Experimental results

(ZrO2)0.92(Y2O3)0.08 (ceramic, approximate value, for O) by measurement -> activation energy of ionic conduction 0.8 eV
Li5.5PS4.5Cl1.5 (F-43m, argyrodite, for Li) by measurement -> activation energy of ionic conduction 0.29 eV
Li2GeS3 (amorphous, melt-quenched glass, for Li) by measurement -> activation energy of ionic conduction 0.51 eV
La0.8Sr0.2Ga0.9Mg0.1O2.85 (perovskite, extrinsic, acceptor-doped, for O) by measurement -> activation energy of ionic conduction 0.95 eV
LiNaSO4 (α, approximate, high-temperature phase, for Li) by measurement -> activation energy of ionic conduction 0.64 eV
BaZr0.90Ga0.10O2.95 (ceramic, perovskite, bulk, pre-protonated, heating cycle, near 400 C, for H, 673 K) by measurement -> activation energy of ionic conduction 0.72 eV
Th0.92Ca0.08O1.92 (ceramic, fluorite, total conductivity in air, below 1100 C, for O) by measurement -> activation energy of ionic conduction 1.21 eV
LiNaSO4 (ceramic, disordered hexagonal, quenched with a small percentage of Li2CO3, 498 to 528 K) by measurement -> activation energy of ionic conduction 0.95 eV